composition & method & elastic constant C11 [GPa] \\
\hline
C (Fd-3m, diamond, 13C enriched (13C fraction 0.992)) & experiment & 1079.2 \\